For Ni3Ga, the bandgap is zero.

CuGaSnSe4 is characterized by a bandgap of 1.42 eV.